Measured properties

[measured] TlSbTe2 (R-3m, α-NaFeO2 type, lattice part): thermal conductivity = 0.6 W/(m K)
[measured] Cu (residual resistivity ratio 50, 300 K): thermal conductivity = 392.4 W/(m K)
[measured] Pb (500 K): thermal conductivity = 32.8 W/(m K)
[measured] Cu (RRR 3000, smoothed fit to measured data, 100 K): thermal conductivity = 482 W/(m K)
[measured] LiLuF4 (along a, 202 K): thermal conductivity = 8.1 W/(m K)
[measured] SiO2 (amorphous, fused silica, opaque fused silica containing small gas bubbles): thermal conductivity = 1.26 W/(m K)
[measured] CdSe (approximate, 300 K): thermal conductivity = 9 W/(m K)
[measured] Sr (fcc): thermal conductivity = 37.7 W/(m K)
[measured] GdVO4 (along c, 121 K): thermal conductivity = 29 W/(m K)
[measured] ThO2 (1523 K): thermal conductivity = 2.1 W/(m K)
[measured] W (873 K): thermal conductivity = 112.5 W/(m K)
[measured] LiSrAlF6 (Cr-doped, along c, 298 K): thermal conductivity = 3.3 W/(m K)